Reported measurements

According to lab measurements, Fe (P63/mmc, hcp, high-pressure phase, extrapolated to zero pressure from 45-135 GPa data, 298 K) has a pressure derivative of the bulk modulus of 6.2.
According to lab measurements, Na (isothermal, 298 K) has a pressure derivative of the bulk modulus of 3.7.
In the laboratory, I (isothermal, 298 K) shows a pressure derivative of the bulk modulus of 6.
According to lab measurements, K has a pressure derivative of the bulk modulus of 4.2.
According to lab measurements, CO2 (I) has a pressure derivative of the bulk modulus of 6.
In the laboratory, NaNO3 (nitratine) shows a pressure derivative of the bulk modulus of 6.6.
In the laboratory, KF (Fm-3m, NaCl structure) shows a pressure derivative of the bulk modulus of 5.4.
According to lab measurements, Fe3C (Pnma, cohenite, isothermal, methanol-ethanol-water medium with laser annealing) has a pressure derivative of the bulk modulus of 5.2.
In the laboratory, Mg3Al2Si3O12 (pyrope) shows a pressure derivative of the bulk modulus of 3.5.
According to lab measurements, GeO2 (crystalline polymorph not identified) has a pressure derivative of the bulk modulus of 6.1.
In the laboratory, BaS (powder, B2, isothermal, high-pressure phase, extrapolated to zero pressure) shows a pressure derivative of the bulk modulus of 7.8.
According to lab measurements, HgSe (F-43m, zincblende) has a pressure derivative of the bulk modulus of 2.6.
According to lab measurements, NaAlSi2O6 (C2/c, jadeite) has a pressure derivative of the bulk modulus of 3.3.